Values from experiment

When La0.8Sr0.2MnO3 (perovskite, approximate) is measured, the Curie temperature is 300 K.

Researchers measured La0.67Ba0.33Mn0.9Cr0.1O3 and found that its Curie temperature is 324 K.

When Co2VO4 (spinel) is measured, the Curie temperature is 160 K.

Researchers measured (Pr0.99Gd0.01)3Tl and found that its Curie temperature is 22 K.

When La0.8Na0.2MnO3 is measured, the Curie temperature is 330 K.

Researchers measured Pt0.9925Co0.0075 (polycrystal, dilute alloy, annealed wire, zero field) and found that its Curie temperature is 6 K.

When CoS1.83Se0.17 (bulk, low-temperature peak) is measured, the Curie temperature is 62 K.

When U(Ni0.25Cu0.75)2Ge2 (I4/mmm, ThCr2Si2 type) is measured, the Curie temperature is 133 K.

Researchers measured Gd (contains some Gd2O3) and found that its Curie temperature is 292.5 K.

When YFe2 (amorphous, liquid-quenched metallic glass, approximate value) is measured, the Curie temperature is 270 K.

Researchers measured Fe2Y and found that its Curie temperature is 533 K.

When Y2.97Ho0.03Fe5O12 (polycrystal, garnet) is measured, the Curie temperature is 560 K.

Researchers measured La0.5Pr0.2Sr0.3MnO3 and found that its Curie temperature is 280 K.

When ErCl3(H2O)6 is measured, the Curie temperature is 0.356 K.

Researchers measured MnAs (first-order transition with pronounced hysteresis) and found that its Curie temperature is 313 K.

Researchers measured (Cr0.9Mn0.1)2GeC and found that its Curie temperature is 150 K.

Researchers measured Ho5Co6Sn18 (I41/acd, polycrystal, Tb5Rh6Sn18 type, antiferromagnetic transition at lower temperature) and found that its Curie temperature is 127 K.

When Gd0.6Ho0.4Co5 is measured, the Curie temperature is 1015 K.

Researchers measured Dy (antiferromagnetic above, up to the Neel point) and found that its Curie temperature is 85 K.

When Ni (Fm-3m, fcc) is measured, the Curie temperature is 630 K.

When La1.2Sr1.8Mn2O7 is measured, the Curie temperature is 135 K.

When Na2NiFeF7 (weberite type) is measured, the Curie temperature is 90 K.

Researchers measured La(Fe0.831Si0.169)13 and found that its Curie temperature is 245 K.

Researchers measured Ni3Al (Pm-3m, polycrystal, L1_2, approximate value) and found that its Curie temperature is 40 K.